Experiment gives PuRh3 (Pm-3m, AuCu3 type, for Pu) an effective paramagnetic moment of 1 μB. Experiments find that Nd (for Nd) has an effective paramagnetic moment of 3.4 μB. Experiments find that MnCl2 (for Mn) has an effective paramagnetic moment of 5.61 μB. Experiments find that PrNi2 (Fd-3m, C15 (MgCu2 type), for Pr) has an effective paramagnetic moment of 3.6 μB. Experiment gives Y(Co0.83Al0.17)2 (for Co) an effective paramagnetic moment of 2.13 μB. Experiment gives Ho5Co6Sn18 (I41/acd, Tb5Rh6Sn18 type, fit above about 140 K, for Ho) an effective paramagnetic moment of 8.19 μB. Experiment gives SmBa2Cu3O7 (orthorhombic 1-2-3, for Sm) an effective paramagnetic moment of 0.7 μB. Experiment gives VF2(H2O)4 (for V, 196 K) an effective paramagnetic moment of 3.84 μB. Experiment gives TbRu2Si2 (for Tb) an effective paramagnetic moment of 9.65 μB. Experiments find that Nd2PdSi3 (for Nd) has an effective paramagnetic moment of 3.54 μB. Experiments find that ZrBr3 (for Zr, 293 K) has an effective paramagnetic moment of 0.4 μB. Experiments find that DyAuGa (Pnma, TiNiSi type, for Dy) has an effective paramagnetic moment of 10.63 μB. Experiment gives Ce0.8Pr0.2Al2 (average over both rare earths) an effective paramagnetic moment of 2.72 μB. Experiments find that MnTa4S8 (2H-type intercalate, from high-temperature susceptibility, for Mn) has an effective paramagnetic moment of 4.8 μB. Experiment gives Rb2CoF4 (for Co, 298 K) an effective paramagnetic moment of 4.41 μB. Experiments find that CrSb (for Cr) has an effective paramagnetic moment of 4.92 μB. Experiments find that TmNi2B2C (powder, for Tm, 200 to 300 K) has an effective paramagnetic moment of 7.54 μB. Experiments find that SmCo2B2 (for Sm) has an effective paramagnetic moment of 1.76 μB. Experiment gives UPt (Cmcm, CrB type, for U) an effective paramagnetic moment of 2.62 μB. Experiments find that ErCo2Ge2 (for Er) has an effective paramagnetic moment of 8.7 μB. Experiment gives DyCd (Pm-3m, CsCl type, sample with excess rare earth, for Dy) an effective paramagnetic moment of 9.5 μB. Experiment gives UPt2 (for U) an effective paramagnetic moment of 2 μB. Experiment gives Pr2AgIn3 (P63/mmc, polycrystal, CaIn2 type, modified Curie-Weiss fit above 20 K, for Pr) an effective paramagnetic moment of 3.49 μB. Experiments find that Mn3O4 (I41/amd, hausmannite, approximate Curie-Weiss fit at high temperature, for Mn) has an effective paramagnetic moment of 5.27 μB. Experiment gives CrH4P2O6(H2O) (high-spin Cr(II), for Cr, 298 K) an effective paramagnetic moment of 4.91 μB. Experiments find that HoZn2 (Imma, KHg2 type, for Ho) has an effective paramagnetic moment of 9.71 μB. Experiments find that Sr2DyNbO6 (P21/c, ceramic, monoclinic double perovskite, fitted between 50 and 320 K, for Dy) has an effective paramagnetic moment of 10.28 μB. Experiments find that ReCl5 (from chi*T at the stated temperature, no Weiss correction, for Re, 123 K) has an effective paramagnetic moment of 1.45 μB. Experiments find that Ni3Al (polycrystal, Curie-Weiss fit, 74.49 at.% Ni, for Ni, 180 to 300 K) has an effective paramagnetic moment of 0.937 μB. Experiment gives CePdSn (Curie-Weiss fit 50-300 K, for Ce) an effective paramagnetic moment of 2.67 μB. Experiment gives CeRh4P8Ge4 (Im-3, filled skutterudite, for Ce, 100 to 200 K) an effective paramagnetic moment of 2.13 μB. Experiments find that Mg2MnRh5B2 (P4/mbm, Curie-Weiss behaviour above 160 K, for Mn) has an effective paramagnetic moment of 3.2 μB.